Experimental results

PbTiO3 (at 1064 nm, d33) | measured | second-harmonic coefficient 7.5 pm/V
NH4H2PO4 (at 1058.2 nm, d14) | measured | second-harmonic coefficient 0.553 pm/V
Ag3SbS3 (at 10600 nm, d15) | measured | second-harmonic coefficient 8.38 pm/V
RbTiOAsO4 (mm2, d15, fundamental 1064 nm where available) | measured | second-harmonic coefficient 2.2 pm/V
ZnGeP2 (at 10600 nm, d36, measured relative to GaAs) | measured | second-harmonic coefficient 68.9 pm/V
LiB3O5 (at 1064.2 nm, d33, magnitude; same sign as d32) | measured | second-harmonic coefficient 0.04 pm/V
KTiOAsO4 (at 1064 nm, d24, relative to d15) | measured | second-harmonic coefficient 4.4 pm/V
LiNbO3 (at 1313 nm, d33, doped with 1% MgO) | measured | second-harmonic coefficient 20.3 pm/V
LiNbO3 (at 1060 nm, d31, congruent melt, Li/Nb = 0.946) | measured | second-harmonic coefficient -4.35 pm/V
AlPO4 (d11) | measured | second-harmonic coefficient 0.38 pm/V
Y0.57La0.72Sc2.71(BO3)4 (d11) | measured | second-harmonic coefficient 1.4 pm/V
LiTaO3 (at 1064 nm, d33, relative to quartz d11 = 0.3 pm/V) | measured | second-harmonic coefficient 13.8 pm/V